Experimental results

Measurements on (Fe0.93Mo0.07)80B10C10 (amorphous) yield a Curie temperature of 450 K.
Measurements on Y1.8Ca1.2Fe4.4V0.6O12 (approximate) yield a Curie temperature of 560 K.
By experiment, one obtains for MgRh0.5Fe1.5O4 (Fd-3m, polycrystal, spinel) a Curie temperature of 445 K.
By experiment, one obtains for GdCl3 a Curie temperature of 2.2 K.